composition, source, bond length [Å]
"MnSe (Fm-3m, rock-salt, for Mn-Se)", measured, 2.73
"K2CuF4 (shortest bond of Jahn-Teller distorted octahedron, for Cu-F)", measured, 1.92
"InTe (I4/mcm, TlSe type, eight-coordinate In, for In-Te)", measured, 3.57
"Li2BeF4 (Be2SiO4 type, mean, for Be-F)", measured, 1.55
"KI (Fm-3m, NaCl type, for K-I)", measured, 3.525
"KBaFe2(PO4)3 (P213, powder, langbeinite type, P-O(1), for P-O, 4.2 K)", measured, 1.52
"Sc2Fe3Si5 (P4/mnc, Sc2Fe3Si5 type, for Fe-Fe)", measured, 2.64
"NaNi(H2PO3)3(H2O) (average over NiO6 octahedra, for Ni-O)", measured, 2.07
"Sn (α (gray), for Sn-Sn)", measured, 2.81
"Mn(NH2)2 (tetrahedral metal coordination, for Mn-N)", measured, 2.121
"Te(S2O7)2 (Cc, axial, for Te-O)", measured, 2.07
"Cs4Mg3F10 (mean, 10-coordinated Cs site II, for Cs-F)", measured, 3.09
"CuCl2 (distorted CdI2 type, four short bonds of distorted octahedron, for Cu-Cl)", measured, 2.3
"HgBa2Ca2Cu3O8 (Hg-1223, tetragonal, oxygen-doped, O8+delta; apical (dumbbell) bond, for Hg-O, along c)", measured, 1.98
"Li2SO4(H2O) (water-water hydrogen bond, for O-H)", measured, 0.95
"SnI2 (shortest bond, first listed Sn site, for Sn-I)", measured, 3
"MoO2 (distorted rutile, shorter of alternating metal-metal distances along chain, for Mo-Mo)", measured, 2.51
"NaNO2 (for Na-N, 418 K)", measured, 2.611
"PdF2 (P42/mnm, rutile, two longer bonds, for Pd-F)", measured, 2.171
"Sn (α, diamond, for Sn-Sn, 293 K)", measured, 2.8099
"W2CoB2 (W2CoB2 type (oI10), shorter of two W-B distances, for W-B)", measured, 2.34
"FeTiNdO5 (Pbam, average over square-pyramidal 4h site, shared by Fe and Ti, for Fe-O)", measured, 1.92
"NdN (Fm-3m, rocksalt, for Nd-N)", measured, 2.5755
Ho (for Ho-Ho), measured, 3.486